{"formula": "Cu2(SO4)O (C2/m, dolerophanite, calculated from X-ray cell)", "source": "experimental", "density [g/cm³]": 4.16}
{"formula": "KMg3AlSi3O10(OH)2 (phlogopite, average, natural mica)", "source": "experimental", "density [g/cm³]": 2.8}
{"formula": "Al3(PO4)(OH)6(H2O)6 (evansite, natural)", "source": "experimental", "density [g/cm³]": 1.939}
{"formula": "Mn (bcc, 293 K)", "source": "experimental", "density [g/cm³]": 7.43}
{"formula": "Zn (average specific gravity)", "source": "experimental", "density [g/cm³]": 7.14}
{"formula": "Yb2S3 (hexagonal)", "source": "experimental", "density [g/cm³]": 6.07}
{"formula": "CdLa2S4 (I-43d, Th3P4 type, calculated from X-ray cell)", "source": "experimental", "density [g/cm³]": 5.19}
{"formula": "K2SnBr6", "source": "experimental", "density [g/cm³]": 3.78}
{"formula": "LiFe(PO4)(OH) (tavorite, measured specific gravity)", "source": "experimental", "density [g/cm³]": 3.29}
{"formula": "Mo3B2 (tetragonal, theoretical density from lattice)", "source": "experimental", "density [g/cm³]": 9.07}
{"formula": "CaSO4(H2O)2 (gypsum, given as specific gravity)", "source": "experimental", "density [g/cm³]": 2.32}
{"formula": "Al2O3 (R-3c, corundum, specific gravity, approximate, sapphire)", "source": "experimental", "density [g/cm³]": 4}
{"formula": "ZrC", "source": "experimental", "density [g/cm³]": 6.44}
{"formula": "Ba5Ga2SiO4S6 (monoclinic, calculated from X-ray cell)", "source": "experimental", "density [g/cm³]": 4.327}
{"formula": "(NH4)2(UO2)2(PO4)2(H2O)6 (P4/ncc, uramphite, calculated from X-ray cell)", "source": "experimental", "density [g/cm³]": 3.26}
{"formula": "Ca (near STP)", "source": "experimental", "density [g/cm³]": 1.55}
{"formula": "ZnCr2O4 (spinel)", "source": "experimental", "density [g/cm³]": 5.3}
{"formula": "AlO(OH) (boehmite, printed as relative density)", "source": "experimental", "density [g/cm³]": 3.02}
{"formula": "NH4(Co(NH3)2(NO2)4) (orthorhombic)", "source": "experimental", "density [g/cm³]": 1.9}
{"formula": "Ag2Te (artificial material, specific gravity)", "source": "experimental", "density [g/cm³]": 8.318}
{"formula": "Y2Al", "source": "experimental", "density [g/cm³]": 4.344}
{"formula": "Fe0.65Ni0.35 (293 K)", "source": "experimental", "density [g/cm³]": 8.1}
{"formula": "Zr0.82Y0.36O2.18 (cubic)", "source": "experimental", "density [g/cm³]": 5.82}
{"formula": "MnCl2 (R-3m, C19)", "source": "experimental", "density [g/cm³]": 2.977}
{"formula": "Po (simple cubic)", "source": "experimental", "density [g/cm³]": 9.2}
{"formula": "BaBrI (Eu-doped)", "source": "experimental", "density [g/cm³]": 5.2}
{"formula": "CrB4 (theoretical density)", "source": "experimental", "density [g/cm³]": 4.25}
{"formula": "Lu (293 K)", "source": "experimental", "density [g/cm³]": 9.849}
{"formula": "Na (115 K)", "source": "experimental", "density [g/cm³]": 1.006}
{"formula": "Se (α, monoclinic (A22))", "source": "experimental", "density [g/cm³]": 4.48}
{"formula": "CdYb4S7 (C2/m, monoclinic)", "source": "experimental", "density [g/cm³]": 6.56}
{"formula": "NiCO3 (rhomb)", "source": "experimental", "density [g/cm³]": 4.39}